Task: give the experimental result for FeI2 (derived from high-temperature equilibrium with literature thermochemical data, 298 K).
Answer: standard entropy 41 cal/(mol K)

Q: What standard entropy has been measured for MgTi2O5 (Ti3O5 type, 298 K)?
A: 30 cal/(mol K).

Task: give the experimental result for CaSO4 (298 K).
Answer: standard entropy 26 cal/(mol K)

Task: give the experimental result for ThP (298 K).
Answer: standard entropy 17 cal/(mol K)

Task: give the experimental result for FeO (298 K).
Answer: standard entropy 14 cal/(mol K)

Task: give the experimental result for Al2SiO5 (Pnnm, andalusite, 298 K).
Answer: standard entropy 22 cal/(mol K)

Q: What standard entropy has been measured for Cu (298 K)?
A: 7.9 cal/(mol K).

Q: What standard entropy has been measured for UN (Fm-3m, NaCl type, 298 K)?
A: 15 cal/(mol K).

Q: What standard entropy has been measured for CdSeO3 (298 K)?
A: 34 cal/(mol K).

Task: give the experimental result for GaSb (298.15 K).
Answer: standard entropy 18 cal/(mol K)

Task: give the experimental result for Te (α, 298 K).
Answer: standard entropy 12 cal/(mol K)

Task: give the experimental result for Al2O3 (298 K).
Answer: standard entropy 12 cal/(mol K)

Q: What standard entropy has been measured for AgCl (298 K)?
A: 23 cal/(mol K).

Q: What standard entropy has been measured for CoCl2 (298 K)?
A: 25 cal/(mol K).

Task: give the experimental result for Gd2O3.
Answer: standard entropy 36 cal/(mol K)

Task: give the experimental result for CuSO4(H2O)3 (A, 298 K).
Answer: standard entropy 53 cal/(mol K)

Task: give the experimental result for VF3 (298 K).
Answer: standard entropy 23 cal/(mol K)

Q: What standard entropy has been measured for RuO4 (298 K)?
A: 35 cal/(mol K).

Q: What standard entropy has been measured for ZnBr2 (298 K)?
A: 33 cal/(mol K).

Task: give the experimental result for Bi2S3 (orthorhombic, 298 K).
Answer: standard entropy 48 cal/(mol K)

Q: What standard entropy has been measured for Ag2Te (SOL-A (low-temperature), 298 K)?
A: 37 cal/(mol K).

Q: What standard entropy has been measured for ICl (298 K)?
A: 24 cal/(mol K).

Task: give the experimental result for Hg2I2 (298 K).
Answer: standard entropy 57 cal/(mol K)

Q: What standard entropy has been measured for KI (298 K)?
A: 25 cal/(mol K).